Laboratory data

Researchers measured Nb3Al (special preparation by exothermic powder reaction) and found that its superconducting temperature is 19 K.
When B2OsY (B2LuRu type) is measured, the superconducting temperature is 2.2 K.